## Pb4SiO6 (crystalline, 298 K)
Lab-measured results
formation enthalpy: -431.42 kcal/mol

## Pb2SO5 (298 K)
Lab-measured results
formation enthalpy: -280 kcal/mol

## SrO (298 K)
Lab-measured results
formation enthalpy: -144.4 kcal/mol

## Ca3Al2O6 (298 K)
Lab-measured results
formation enthalpy: -857.5 kcal/mol

## AgCl (cerargyrite, 298 K)
Lab-measured results
formation enthalpy: -30.4 kcal/mol

## Li2SiO3 (298 K)
Lab-measured results
formation enthalpy: -381.2 kcal/mol

## U3O8 (298 K)
Lab-measured results
formation enthalpy: -854 kcal/mol

## NpBr4 (298 K)
Lab-measured results
formation enthalpy: -183 kcal/mol